For Bi3O4Cl, $E_g$ = 2.8 eV.

KBi3S5 has a band gap of 1.26 eV.